Laboratory data

compound, source, bond length [Å]
"TbSb (Fm-3m, NaCl type (B1), for Tb-Sb)", experimental, 3.085
"Ru2Si3 (Pbcn, orthorhombic Ru2Ge3 type, for Ru-Si)", experimental, 2.319
"Ba2BiInS5 (Cmc21, for Ba-S, 293 K)", experimental, 3.156
"CdTe (four-coordinated, for Cd-Te)", experimental, 2.81
"LaB2C2 (P-42c, powder, tetragonal, for La-B)", experimental, 2.885
"CaCl2 (rutile type, other two of the six M-X bonds, for Ca-Cl)", experimental, 2.743
"Bi (rhombohedral, shorter of two distances, stated as at the melting point, for Bi-Bi)", experimental, 3.09
"CuSO4(H2O)5 (water-sulfate bond with O...O 2.79 A, angle 167 deg, for O-H)", experimental, 0.97
"Cd3(P3O9)2(H2O)10 (mean over all PO4 tetrahedra, for P-O)", experimental, 1.543
"CoSe2 (Pa-3, pyrite type, for Co-Se)", experimental, 2.45
"Cu0.071Cr0.944Fe1.985O4 (Fd-3m, powder, spinel, mean over mixed cations on octahedral B site, for B-O, 298 K)", experimental, 2.056
"K2SO3 (P-3m1, for S-O)", experimental, 1.515
"Ac2O3 (La2O3 type, mean M-O distance, for Ac-O)", experimental, 2.61
"In2Se3 (α, hexagonal layer structure, tetrahedral In, for In-Se)", experimental, 2.51
"Mg3Si4O10(OH)2 (talc, mean over M(1) octahedron, for Mg-O)", experimental, 2.071
"LiNi0.45Co0.15Mn0.4O2 (R-3m, 3a site, average over mixed cations, for Mn-O)", experimental, 1.9818